Experiment gives CaMgSi2O6 (C2/c, at 589 nm, diopside, natural, near-ideal composition, middle principal value) a refractive index of 1.7.
Experiments find that Ca3Mn1.5Al0.5(SiO4)2(OH)4 (I41/acd, at 589 nm, henritermierite, in the basal plane) has a refractive index of 1.8.